Reported measurements

formula	bond length (lab-measured) [Å]
Na0.8Ti4O8 (C2/m, shortest Ti(1)-O distance, for Ti-O)	1.71
Mg3(PO4)2 (grand mean over phosphate tetrahedra, for P-O)	1.527